Laboratory data

As measured, SiO2 (quartz, along the piezoelectric axis) is found to have a piezoelectric coefficient d11 of 2.2 pC/N.
SiO2 (quartz, magnitude only, 298 K) was studied experimentally, and its piezoelectric coefficient d11 equals 2.3 pC/N.
SiO2 (quartz, extrapolated to zero pressure) was studied experimentally, and its piezoelectric coefficient d11 equals -2.18 pC/N.
As measured, La3Ga5SiO14 (langasite) is found to have a piezoelectric coefficient d11 of 6.16 pC/N.
SiO2 (α-quartz) was studied experimentally, and its piezoelectric coefficient d11 equals 2.27 pC/N.
SiO2 (α-quartz, 298 K) was studied experimentally, and its piezoelectric coefficient d11 equals -2.3 pC/N.
As measured, SiO2 (longitudinal, force normal to electrodes) is found to have a piezoelectric coefficient d11 of 2.3 pC/N.
SiO2 (α-quartz, 298 K) was studied experimentally, and its piezoelectric coefficient d11 equals 2.3 pC/N.